Values from experiment

CdS (polycrystal, 298 K) | experimental | Young's modulus 41 GPa